Values from experiment

compound, source, activation energy of diffusion [kcal/mol]
"Cu (Fm-3m, fcc, for Fe)", experimental, 51.8
"Ti (Im-3m, bcc, iodide Ti, purity >99.9%, Fe-59 tracer, for Fe, 1177 to 1557 K)", experimental, 32
"Pr (polycrystal, β, for La)", experimental, 25.7
"CdS (P63mc, wurtzite, in excess Cd vapour, excluding small fast-diffusing component, for Cd, 875 to 1528 K)", experimental, 53
"Si (p-type, P2O5 vapour source, for P, 1223 to 1508 K)", experimental, 85
"Au (polycrystal, for Au)", experimental, 45.3
"Cd (chemical diffusion, 0-4.0 at% Hg, for Hg, 429 to 475 K)", experimental, 19.6
"Ag (for Ru, 1066 to 1218 K)", experimental, 65.8
"Ti (Im-3m, β, for Ni, 1173 to 1523 K)", experimental, 29.6
"KAl11O17 (β-alumina, for K)", experimental, 5.36
"Ti0.7U0.3 (γ, interdiffusion, for Ti, 1223 to 1348 K)", experimental, 39.4
"U (Im-3m, polycrystal, γ, for Ni, 1060 to 1312 K)", experimental, 15.66